Values from experiment

- La3Mg2TaO9 (hexagonal): static permittivity (experimental) 24.1
- Ca10(PO4)6F2 (apatite, in the basal plane): static permittivity (experimental) 10.02
- BaTiO3 (approximate, along a, 298 K): static permittivity (experimental) 3000
- NH4H2PO4 (tetragonal, point group -42m, unclamped, along c): static permittivity (experimental) 15
- CuCl (cubic, at microwave frequency): static permittivity (experimental) 8
- La6ZnTi4O18 (ceramic, microwave frequency): static permittivity (experimental) 40.8
- KH2AsO4 (constant strain (clamped), along c): static permittivity (experimental) 20.6
- Mg5Nb4O15 (Cmcm, ceramic, pseudobrookite, at microwave frequencies): static permittivity (experimental) 11
- CuGaS2 (in the basal plane): static permittivity (experimental) 8.9
- Li2SO4(H2O) (monoclinic, K11 component): static permittivity (experimental) 5.6
- La(Co0.5Ti0.5)O3 (ceramic, at 10 GHz): static permittivity (experimental) 30
- CdS (constant stress (unclamped), along c): static permittivity (experimental) 10.33
- SiO2 (quartz, constant stress, in the basal plane, 298 K): static permittivity (experimental) 4.52
- NaF (bulk): static permittivity (experimental) 4.96
- TlCl (static field, 298 K): static permittivity (experimental) 31.9
- SmPO4 (ceramic, microwave frequency): static permittivity (experimental) 11.1